[measured] Zn4Si2O7(OH)2(H2O) (Imm2, hemimorphite, X-ray density, 298 K): density = 3.48 g/cm³
[measured] PbFe3(PO4)(SO4)(OH)6 (R-3m, corkite, measured specific gravity): density = 4.3 g/cm³
[measured] Cu (coarsely rounded value): density = 9 g/cm³
[measured] Mg2SiO4 (Pnma, olivine, 298 K): density = 3.215 g/cm³
[measured] Ag4SeS (P212121, aguilarite): density = 7.56 g/cm³
[measured] BaSiO3 (298 K): density = 4.399 g/cm³
[measured] AgBiS2 (matildite, measured density): density = 6.9 g/cm³
[measured] Po (298 K): density = 9.322 g/cm³
[measured] USiS (tetragonal, calculated from X-ray cell): density = 8.42 g/cm³
[measured] HfMo2 (approximate): density = 11.5 g/cm³
[measured] Kr (solid, 85 K): density = 3 g/cm³
[measured] AgCl (chlorargyrite, mineral, specific gravity): density = 5.55 g/cm³
[measured] CaAl2Si2O8 (Ca-feldspar): density = 2.73 g/cm³
[measured] Na2HPO4(H2O)12 (293 K): density = 1.54 g/cm³
[measured] Fe0.704Cr0.202Ni0.094 (fcc): density = 7.937 g/cm³
[measured] SnO2 (P42/mnm, cassiterite, natural mineral, specific gravity): density = 6.8 g/cm³
[measured] Zr2Al3 (X-ray density): density = 4.7 g/cm³
[measured] La6FeGe2S14 (hexagonal, from X-ray cell): density = 4.59 g/cm³
[measured] Pb2TeO5 (ottoite, calculated from X-ray cell): density = 8.806 g/cm³
[measured] InP (F-43m, zinc-blende, X-ray density from lattice constant, 300 K): density = 4.791 g/cm³
[measured] CaZnSiO3(OH)2 (Cc, clinohedrite, calculated from unit cell): density = 3.25 g/cm³
[measured] Yb4As3 (I-43d, anti-Th3P4 type): density = 8.977 g/cm³
[measured] NiB: density = 7.195 g/cm³
[measured] Al (180 K): density = 2.719 g/cm³
[measured] Cd(ClO4)2(H2O)6: density = 2.37 g/cm³
[measured] Al2O3 (polycrystal, fully dense): density = 3.98 g/cm³
[measured] Sc (approximate): density = 3 g/cm³
[measured] Zn (near STP): density = 7.134 g/cm³
[measured] SiC (average value, from specific gravity): density = 3.17 g/cm³
[measured] IrGe1.5Se1.5 (skutterudite-type, 298 K): density = 8.89 g/cm³
[measured] Lu2Te3: density = 7.8 g/cm³
[measured] PuZn2 (Fd-3m, Cu2Mg type, X-ray density): density = 10.54 g/cm³